{"formula": "Ni (bulk, approximate value)", "source": "measured", "saturation moment per atom [μB]": 0.6}
{"formula": "Mn2(CN)6(H2O)0.57", "source": "measured", "saturation moment per atom [μB]": 0.122}
{"formula": "Sc3In", "source": "measured", "saturation moment per atom [μB]": 0.03}
{"formula": "Ni (from saturation magnetisation)", "source": "measured", "saturation moment per atom [μB]": 0.61}
{"formula": "Fe2.875Cr0.125Al0.5Si0.5 (spontaneous magnetisation, 10 K)", "source": "measured", "saturation moment per atom [μB]": 1.2}
{"formula": "Co2B (printed per 3d atom)", "source": "measured", "saturation moment per atom [μB]": 0.507}
{"formula": "Fe0.92Si0.08 (amorphous, film, 20 K)", "source": "measured", "saturation moment per atom [μB]": 2.02}
{"formula": "Fe0.7Ni0.3 (powder, fcc, 5 μm single-crystal particles, 5 K)", "source": "measured", "saturation moment per atom [μB]": 1.16}
{"formula": "La0.3Eu0.4Ba0.3MnO3 (R-3c, polycrystal, rhombohedral)", "source": "measured", "saturation moment per atom [μB]": 0.692}
{"formula": "GdCo1.65Al0.35 (Fd-3m, C15)", "source": "measured", "saturation moment per atom [μB]": 2.03}
{"formula": "Ni0.72Ti0.16Fe2.12O4 (Fd-3m, spinel, 10 K)", "source": "measured", "saturation moment per atom [μB]": 0.2736}
{"formula": "YFe3 (amorphous, film, nominal composition, sputtered; non-collinear, high-field data extrapolated to zero field, 4.2 K)", "source": "measured", "saturation moment per atom [μB]": 0.6}
{"formula": "Fe (film, bct, 0.6 nm film on MgO(001), Au capped, 40 K)", "source": "measured", "saturation moment per atom [μB]": 2.2}
{"formula": "Y3Fe5O12 (garnet, 0 K)", "source": "measured", "saturation moment per atom [μB]": 0.242}
{"formula": "Tb2Fe17N2.3 (R-3m, Th2Zn17 type, 4.2 K)", "source": "measured", "saturation moment per atom [μB]": 1.28}
{"formula": "YNi2.9", "source": "measured", "saturation moment per atom [μB]": 0.0349}
{"formula": "MgFe2O4 (Fd-3m, spinel, depends on quenching temperature)", "source": "measured", "saturation moment per atom [μB]": 0.123}
{"formula": "Fe0.966Rh0.034 (0 K)", "source": "measured", "saturation moment per atom [μB]": 2.25}
{"formula": "Ni (fcc, 298 K)", "source": "measured", "saturation moment per atom [μB]": 0.579}
{"formula": "Co2MnSi (low temperature compared to Tc)", "source": "measured", "saturation moment per atom [μB]": 1.25}
{"formula": "Pr2Co14Cr3 (293 K)", "source": "measured", "saturation moment per atom [μB]": 0.589}
{"formula": "Pt0.9483Co0.0517", "source": "measured", "saturation moment per atom [μB]": 0.18}
{"formula": "La0.79Ca0.21MnO3 (at 35 kOe, 5 K)", "source": "measured", "saturation moment per atom [μB]": 0.742}
{"formula": "Th6Mn23H30 (hydrogen content approximate)", "source": "measured", "saturation moment per atom [μB]": 0.31}